Values from experiment

Q: What Pockels coefficient has been measured for ZnSe (at 546 nm, cubic (-43m), r41)?
A: 2 pm/V.

Task: give the experimental result for Sr0.6Ba0.4Nb2O6 (tungsten bronze, r42).
Answer: Pockels coefficient 30 pm/V

Task: give the experimental result for CuCl (at 3390 nm, r41, clamped (high frequency)).
Answer: Pockels coefficient 2.2 pm/V

Q: What Pockels coefficient has been measured for CuBr (at 525 nm, cubic (-43m), r41)?
A: 0.85 pm/V.

Task: give the experimental result for Ca2Nb2O7 (at 633 nm, r63).
Answer: Pockels coefficient 0.9 pm/V

Q: What Pockels coefficient has been measured for CdSe (at 3390 nm, wurtzite, r33, clamped)?
A: 4.3 pm/V.

Task: give the experimental result for LiNbO3 (at 550 nm, r33, wavelength approximate).
Answer: Pockels coefficient 30.8 pm/V

Task: give the experimental result for Sr0.75Ba0.25Nb2O6 (at 633 nm, 4mm, effective rc, clamped).
Answer: Pockels coefficient 1066 pm/V

Q: What Pockels coefficient has been measured for RbTiOPO4 (r51, unclamped)?
A: -7.6 pm/V.

Task: give the experimental result for ZnTe (F-43m, at 589 nm, zincblende, r41, unclamped).
Answer: Pockels coefficient 4.51 pm/V

Task: give the experimental result for ZnS (at 400 nm, cubic (-43m), r41, unclamped).
Answer: Pockels coefficient 1.2 pm/V

Task: give the experimental result for LiNbO3 (at 633 nm, r22 unclamped, absolute value, congruent, undoped, 298 K).
Answer: Pockels coefficient 6.4 pm/V

Q: What Pockels coefficient has been measured for LiNbO3 (at 632.8 nm, 3m, r51, clamped, congruent Li/Nb=0.972)?
A: 18.1 pm/V.

Task: give the experimental result for Ag3AsS3 (proustite, largest reported component).
Answer: Pockels coefficient 2.78 pm/V

Q: What Pockels coefficient has been measured for AgGaSe2 (I-42d, at 1150 nm, chalcopyrite, r63, unclamped)?
A: 3.9 pm/V.

Task: give the experimental result for K0.48Na0.48Li0.04Nb0.96Bi0.04O3 (ceramic, effective linear coefficient r_c, poled, hot-pressed, 298 K).
Answer: Pockels coefficient 133 pm/V

Q: What Pockels coefficient has been measured for GaPO4 (at 632.8 nm, alpha-quartz type, r41, clamped, IEEE 176-1987 sign, right-handed crystal, 298 K)?
A: -0.05 pm/V.

Q: What Pockels coefficient has been measured for KH2PO4 (at 500 nm, r41 = r52)?
A: 8.6 pm/V.

Task: give the experimental result for LiNbO3 (at 3390 nm, r22).
Answer: Pockels coefficient 3.1 pm/V

Task: give the experimental result for RbTiOPO4 (effective coefficient r_e2, not a single tensor component).
Answer: Pockels coefficient 23.6 pm/V

Task: give the experimental result for KH2PO4 (at 546 nm, tetragonal, r63).
Answer: Pockels coefficient 10.3 pm/V

Q: What Pockels coefficient has been measured for LiTaO3 (trigonal, r33)?
A: 30.3 pm/V.

Q: What Pockels coefficient has been measured for LiNbO3 (3m, r13, unclamped, near-stoichiometric Li/Nb=0.99)?
A: 10.4 pm/V.

Task: give the experimental result for KH2PO4 (paraelectric, r63, clamped, 298 K).
Answer: Pockels coefficient 9.5 pm/V